compound	density (experimental) [g/cm³]
MgAl2(PO4)2(OH)2(H2O)8 (gordonite, triclinic)	2.23
Ca3Al2Si3O12 (grossularite (garnet))	3.59